Laboratory data

Measurements on CdS (film, cubic (zincblende), chemical bath deposited on ITO, annealed in N2 at 400 C, optical transmission and reflection, 298 K) yield an optical gap of 2.37 eV.